| compound | smallest direct gap [eV], experimental |
|---|---|
| AlAs (300 K) | 3.03 |
| CdO (Fm-3m, rocksalt, direct optical gap) | 2.35 |
| FeSi1.92Ge0.08 (film, β (orthorhombic), thin film on strain-relaxed Si0.93Ge0.07/Si) | 0.83 |
| GaP (optical value, 300 K) | 2.6 |
| Al0.532In0.468P (298 K) | 2.53 |
| Si28C15N57 (film, nanocrystalline layer on amorphous layer, piezoreflectance) | 4.4 |
| AlSb (optical, 300 K) | 2.22 |
| GaP (at zone centre) | 2.8 |
| Si (E0' transition, high purity, optical reflectivity, 300 K) | 3.4 |
| AlAs (F-43m, zincblende, 300 K) | 3.11 |
| Cu3N (film, deposited in pure N2 at 3.5 Pa, Tauc plot) | 2.21 |
| AlSb (F-43m, zincblende, at zone centre, 0 K) | 2.3 |
| ScN (Fm-3m, rock-salt) | 2.1 |
| GaP (at zone centre, 298 K) | 2.78 |
| AlSb (298 K) | 2.21 |
| SnS (film, orthorhombic, chemical bath deposited at 20-50 °C) | 1.35 |
| CdIn2Te4 (unpolarized, optical absorption, 293 K) | 1.25 |
| SnS2 (P-3m1, CdI2 type (C6), direct transition, optical absorption) | 2.88 |
| BaSnO3 (Pm-3m, film, cubic perovskite, heteroepitaxial) | 3.36 |
| Mn2V2O7 (film, optical, Tauc plot) | 1.75 |
| Si (4 K) | 3.4 |
| CdO (polycrystal, optical, degenerate n-type, annealed at 800 C, Burstein shifted, photocurrent spectroscopy) | 2.22 |
| Ga2O3 (Fd-3m, γ (defective spinel)) | 5.0 |
| AlAs (F-43m, zincblende) | 3.1 |